Values from experiment

composition	heat capacity (measured) [J/(mol K)]
Sn17Zn7P22I8 (clathrate, 300 K)	1300
SiO2 (quartz α)	44
Ru (hexagonal)	25
Fe (mean value, about room temperature to 100 C)	27